formula, source, density [g/cm³]
CsCr(SO4)2(H2O)12 (298 K), lab-measured, 2.064
W0.74Re0.26 (296 K), lab-measured, 19.7
"Sb (solid at melting point, 903.78 K)", lab-measured, 6.59
"MgNd6Ge2S14 (hexagonal, calculated from lattice parameters)", lab-measured, 4.832
MgTi2O5 (theoretical full density), lab-measured, 3.66
RbSb, lab-measured, 4.08
"ZnCO3 (rhombohedral, 298 K)", lab-measured, 4.4
"Mn9Al2Si8O24(OH)8 (P-1, akatoreite)", lab-measured, 3.48
"SiO2 (quartz, printed as specific gravity)", lab-measured, 2.65
MnFe2O4 (X-ray density), lab-measured, 4.997
NiSb (breithauptite), lab-measured, 8.1
Pt (printed as specific gravity), lab-measured, 21.37
NH4Ga(SO4)2(H2O)12 (alum), lab-measured, 1.777
"Mn2(AsO4)(OH) (sarkinite, 288 K)", lab-measured, 4.178
Ca(Co0.5W0.5)O3 (perovskite-type), lab-measured, 5.917
"InSb (F-43m, sphalerite, X-ray density)", lab-measured, 5.782